Laboratory data

[experimental] ZnSe (light holes): hole mass = 0.22 m_e
[experimental] GaP (F-43m, zincblende, heavy holes): hole mass = 0.5 m_e
[experimental] SnTe (Fm-3m, cubic, second valence band): hole mass = 0.09 m_e
[experimental] CdTe (density-of-states, 298 K): hole mass = 0.76 m_e
[experimental] InSb (heavy hole, along [100], 4 to 77 K): hole mass = 0.34 m_e
[experimental] GaAs (averaged curvature mass, light holes, 300 K): hole mass = 0.076 m_e
[experimental] CdAs2 (tetragonal, longitudinal): hole mass = 0.094 m_e
[experimental] ZnSe (light holes, 4.2 K): hole mass = 0.145 m_e
[experimental] BiCuSeO (polycrystal, density-of-states, undoped, single parabolic band analysis with acoustic phonon scattering, 298 K): hole mass = 0.8 m_e
[experimental] Sb2Te2.99Se0.01 (8.5e+19 carriers per cm³, density-of-states, second non-equivalent valence band extremum (md2), p-type, 100 K): hole mass = 1.8 m_e
[experimental] PbTe (3e+17 carriers per cm³, p-type, <111> valence band ellipsoids, low temperature, transverse): hole mass = 0.029 m_e
[experimental] P (black phosphorus, orthorhombic, along armchair): hole mass = 0.08 m_e
[experimental] CdS (P63mc, wurtzite, top valence band (Γ9), in the basal plane): hole mass = 0.7 m_e
[experimental] CoSb3 (1.4e+18 carriers per cm³, skutterudite, cyclotron mass, p-type): hole mass = 0.11 m_e
[experimental] SiC (hexagonal polytype, listed as wurtzite): hole mass = 1 m_e
[experimental] ZnTe (F-43m, zincblende, heavy holes): hole mass = 0.6 m_e